{"formula": "AlSb (300 K)", "source": "experimental", "bulk modulus [GPa]": 59.3}
{"formula": "Cu (from single-crystal elastic constants, 300 K)", "source": "experimental", "bulk modulus [GPa]": 137.1}
{"formula": "SiO2 (α-quartz, adiabatic, constant electric field, 298 K)", "source": "experimental", "bulk modulus [GPa]": 37.8}
{"formula": "YbTe (Fm-3m)", "source": "experimental", "bulk modulus [GPa]": 46}